- Na96(H2O)216Si96Al96O384 (Fm-3c, LTA, Linde Type A, hydrated zeolite): unit cell (measured) a = 24.61 Å
- YbH2 (powder, orthorhombic): unit cell (measured) a = 5.898 Å, b = 3.576 Å, c = 6.765 Å